Reported measurements

In the laboratory, TbSe (Fm-3m) shows a Néel temperature of 52 K.